## LiTaO3 (trigonal (3m))
Measured results
piezoelectric coefficient d22: 7 pC/N